Measured properties

Researchers measured GaN ((0001) face) and found that its hardness is 10.2 GPa.
Researchers measured AlCrSiTiVN5 (film, nominal equimolar metals) and found that its hardness is 31 GPa.
Researchers measured AlN (film, magnetron sputtered single layer) and found that its hardness is 18 GPa.
Researchers measured ZnAl2O4 (ceramic, spinel, transparent bulk ceramic) and found that its hardness is 10.5 GPa.
Researchers measured Ge ((111) face) and found that its hardness is 7.12 GPa.